{"formula": "Ga2O3 (C2/m, film, (001) face, β, with Ni)", "source": "measured", "Schottky barrier for electrons [eV]": 1.4}